compound & method & melting point [°C] \\
\hline
Bi12GeO20 (I23) & experiment & 930 \\
Ir & experiment & 2457 \\